{"formula": "Si3N4 (ceramic, hot pressed, open porosity below 0.5%)", "source": "experimental", "Young's modulus [GPa]": 300}
{"formula": "SiC (ceramic, hot-pressed, porosity below 1%)", "source": "experimental", "Young's modulus [GPa]": 430}
{"formula": "Pd80P20 (amorphous)", "source": "experimental", "Young's modulus [GPa]": 80.5}
{"formula": "Au (Fm-3m, fcc, 293 K)", "source": "experimental", "Young's modulus [GPa]": 81}
{"formula": "B4C (298 K)", "source": "experimental", "Young's modulus [GPa]": 441}
{"formula": "Ba0.81Ca0.19TiO3 (ceramic, poled ceramic, 298 K)", "source": "experimental", "Young's modulus [GPa]": 145}
{"formula": "MgF2 (polycrystal, hot-pressed)", "source": "experimental", "Young's modulus [GPa]": 114}
{"formula": "NbC (cubic, 293 K)", "source": "experimental", "Young's modulus [GPa]": 414}
{"formula": "SiO2 (amorphous, fused silica, Corning 7957)", "source": "experimental", "Young's modulus [GPa]": 72.4}
{"formula": "Bi (hexagonal)", "source": "experimental", "Young's modulus [GPa]": 34}
{"formula": "S (amorphous, glassy, 273 K)", "source": "experimental", "Young's modulus [GPa]": 5.8}
{"formula": "Te (trigonal, along c, 298 K)", "source": "experimental", "Young's modulus [GPa]": 43.5}
{"formula": "WC (293 K)", "source": "experimental", "Young's modulus [GPa]": 722}
{"formula": "Al2O3 (ceramic, 99.9% purity, density 3.92 g/cm3)", "source": "experimental", "Young's modulus [GPa]": 386}
{"formula": "Ba6Dy2Al4O15 (ceramic, about 96% dense ceramic, 298 K)", "source": "experimental", "Young's modulus [GPa]": 102.8}
{"formula": "CeO2 (Fm-3m, polycrystal, fluorite, 298 K)", "source": "experimental", "Young's modulus [GPa]": 249}
{"formula": "Gd (hexagonal, 298 K)", "source": "experimental", "Young's modulus [GPa]": 56.5}
{"formula": "U (polycrystal, α, cast, 298 K)", "source": "experimental", "Young's modulus [GPa]": 203}
{"formula": "Mo (polycrystal, as-rolled, 298 K)", "source": "experimental", "Young's modulus [GPa]": 290}
{"formula": "Ni (>99% pure)", "source": "experimental", "Young's modulus [GPa]": 207}
{"formula": "Pd77.5Cu6Si16.5 (amorphous, melt-spun wire)", "source": "experimental", "Young's modulus [GPa]": 87.8}
{"formula": "Si (Fd-3m, diamond, along [100])", "source": "experimental", "Young's modulus [GPa]": 129.5}
{"formula": "TaBe12 (tetragonal, 1533 K)", "source": "experimental", "Young's modulus [GPa]": 165}
{"formula": "Ca3Co4O9 (ceramic, SPS sintered)", "source": "experimental", "Young's modulus [GPa]": 84}
{"formula": "VC", "source": "experimental", "Young's modulus [GPa]": 430}
{"formula": "Si3N4 (ceramic, hot-pressed with 1% MgO, near zero porosity, 298 K)", "source": "experimental", "Young's modulus [GPa]": 316}
{"formula": "Ba8Cu5Si6Ge35 (298 K)", "source": "experimental", "Young's modulus [GPa]": 103}
{"formula": "FeAl", "source": "experimental", "Young's modulus [GPa]": 260}
{"formula": "W ((100) face, taken from earlier literature, 298 K)", "source": "experimental", "Young's modulus [GPa]": 414.8}
{"formula": "Ni (polycrystal, quasistatic, commercial heat-exchanger material, 925 K)", "source": "experimental", "Young's modulus [GPa]": 163}
{"formula": "Si3Al3O3N5 (ceramic, sialon, indicative value, varies with processing and porosity)", "source": "experimental", "Young's modulus [GPa]": 300}
{"formula": "Fe (whisker, tensile along whisker axis)", "source": "experimental", "Young's modulus [GPa]": 200}